Laboratory data

Al3(PO4)2(OH)3(H2O)5 (wavellite) by measurement -> density 2.3 g/cm³
NiTi (martensite) by measurement -> density 6.45 g/cm³
Sb (R-3m, arsenic, X-ray density, 299 K) by measurement -> density 6.685 g/cm³
Pb0.98La0.02(Zr0.65Ti0.35)0.995O3 (ceramic) by measurement -> density 7.98 g/cm³